Laboratory data

NaI | measured | pressure derivative of the bulk modulus 5.5